## CsSc(SO4)2
Measured results
formation enthalpy: -2592 kJ/mol